Values from experiment

| compound | unit cell, experimental |
|---|---|
| CaHPO4(H2O)2 (brushite) | b = 15.18 Å, c = 6.2 Å |
| Ca(Ca0.5W0.5)O3 ((NH4)3FeF6 type) | a = 8 Å |